{"formula": "Na (298 K)", "source": "measured", "density [g/cm³]": 0.967}
{"formula": "NiFe2O4 (Fd-3m, trevorite, spinel, natural mineral)", "source": "measured", "density [g/cm³]": 5.165}
{"formula": "BaCd0.5U0.5O3 (perovskite, from unit-cell volume)", "source": "measured", "density [g/cm³]": 7.447}
{"formula": "Fe2Al9Si4O22(OH)2 (C2/c, staurolite, 298 K)", "source": "measured", "density [g/cm³]": 3.825}
{"formula": "RbHSO4", "source": "measured", "density [g/cm³]": 2.9}
{"formula": "Au (Fm-3m, fcc, relative density, native gold)", "source": "measured", "density [g/cm³]": 19.3}
{"formula": "Ti0.7V0.3C0.5H0.55 (fcc)", "source": "measured", "density [g/cm³]": 4.685}
{"formula": "Pb4FeSb6S14 (jamesonite)", "source": "measured", "density [g/cm³]": 5.67}
{"formula": "Be4Si2O7(OH)2 (bertrandite, from specific gravity)", "source": "measured", "density [g/cm³]": 2.6}
{"formula": "SiO2 (amorphous, 298 K)", "source": "measured", "density [g/cm³]": 2.203}
{"formula": "CaSO4(H2O)0.5", "source": "measured", "density [g/cm³]": 2.62}
{"formula": "Mg5(CO3)4(OH)2(H2O)4 (P21/c, hydromagnesite, X-ray density)", "source": "measured", "density [g/cm³]": 2.25}
{"formula": "K (298 K)", "source": "measured", "density [g/cm³]": 0.875}
{"formula": "Ti3Al (α2)", "source": "measured", "density [g/cm³]": 4.28}
{"formula": "Ca(IO3)2(H2O) (brueggenite)", "source": "measured", "density [g/cm³]": 4.24}
{"formula": "K2CrO4(Cr(OH)CrO4)2 (amorphous, 287 K)", "source": "measured", "density [g/cm³]": 2.28}
{"formula": "NdN (Fm-3m, NaCl type)", "source": "measured", "density [g/cm³]": 7.691}
{"formula": "Co (hexagonal, 293 K)", "source": "measured", "density [g/cm³]": 8.89}
{"formula": "Se (higher of two allotrope values, 293 K)", "source": "measured", "density [g/cm³]": 4.8}
{"formula": "MoO2 (tugarinovite)", "source": "measured", "density [g/cm³]": 6.46}
{"formula": "Cu(IO3)2 (α, monoclinic)", "source": "measured", "density [g/cm³]": 5.275}
{"formula": "ZnGeP2", "source": "measured", "density [g/cm³]": 4.12}
{"formula": "Yb2(SO4)3(H2O)8 (298 K)", "source": "measured", "density [g/cm³]": 3.3}
{"formula": "Ta2N (300 K)", "source": "measured", "density [g/cm³]": 15.46}
{"formula": "Fe(BF4)2(H2O)6 (printed as specific gravity)", "source": "measured", "density [g/cm³]": 2.038}
{"formula": "KY(MoO4)2 (Pbcn, orthorhombic, directly measured)", "source": "measured", "density [g/cm³]": 4.1}
{"formula": "As2S3 (specific gravity relative to water)", "source": "measured", "density [g/cm³]": 3.48}
{"formula": "ThSiO4 (I41/amd, thorite (zircon type), 298 K)", "source": "measured", "density [g/cm³]": 6.668}
{"formula": "CO2 (solid, dry ice)", "source": "measured", "density [g/cm³]": 1.563}
{"formula": "TlH2PO4", "source": "measured", "density [g/cm³]": 4.73}
{"formula": "WOCl2", "source": "measured", "density [g/cm³]": 5.92}
{"formula": "Ti3Li2CdO8 (ordered spinel)", "source": "measured", "density [g/cm³]": 4.25}